Ge (polycrystal, isotropic aggregate average computed from measured single-crystal constants, 300 K) | measured | Young's modulus 132 GPa
NaCl (Fm-3m, rock salt, along [110]) | measured | Young's modulus 34 GPa